Measured properties

formula	Young's modulus (measured) [GPa]
PuO2 (Fm-3m, ceramic, fluorite, corrected to full density, 300 K)	249
Cd (polycrystal, drawn, 298 K)	53.19
SiO2 (amorphous, quartz glass)	69
(PbZn0.3333Nb0.6667O3)0.88(PbTiO3)0.12 (1/s11E, constant field, perpendicular to poling axis)	54
Yb	23.9
Cu (298 K)	127.7
CaF2 (polycrystal, coarse-grained)	111
Cu (polycrystal, 200 nm grains, severely plastically deformed, fully dense)	115
Si (film, LPCVD polysilicon, undoped, deposited at 620 °C, as deposited)	151
Mg2SiO4 (polycrystal, orthorhombic, isotropic average from single-crystal data, 293 K)	201
Pt0.826Rh0.174 (10 wt% Rh, 673 K)	197.9
C (Fd-3m, diamond, along [111], 300 K)	1160
Cu (polycrystal, annealed tough-pitch or oxygen-free copper)	117
ZrO2 (partially stabilised with 3 mol% Y2O3, 298 K)	205
Cu (along [100])	68
Si3N4 (ceramic, sintered)	290
C (P63/mmc, graphite, in the basal plane)	1000
ZnO (P63mc, wurtzite)	124
Yb2O3 (ceramic)	190
Al (polycrystal, commercial sheet)	71
Co0.4849Al0.5131 (Pm-3m, polycrystal, B2, 998 K)	231
Al2O3 (bulk form, not whisker)	390
Pt0.73Ni0.27 (nominal 10% Ni, taken as weight percent; in tension)	170
SiC (F-43m, 3C)	448